Experiments find that V3Sb0.6Al0.4 (Pm-3n, A15) has a superconducting temperature of 7 K. Experiment gives As0.50Ni0.06Pd0.44 a superconducting temperature of 1.4 K. Experiments find that Nb3Al (Pm-3n, A15) has a superconducting temperature of 18 K. Experiments find that Nb0.985O0.0152 has a superconducting temperature of 8 K. Experiments find that W (mean of repeated cooldowns) has a superconducting temperature of 0.016 K. Experiment gives PdTe2 a superconducting temperature of 1.5 K. Experiment gives NbRh (rhomb.) a superconducting temperature of 3.1 K. Experiment gives Fe0.09Co0.20Ni0.20Cu0.17Rh0.19Ir0.15Zr2 (I4/mcm, CuAl2 type) a superconducting temperature of 5.7 K.